Laboratory data

SrF2 (Fm-3m, fluorite, for F) | experimental | Frenkel pair formation energy 220 kJ/mol
AgBr (for Ag) | experimental | Frenkel pair formation energy 110 kJ/mol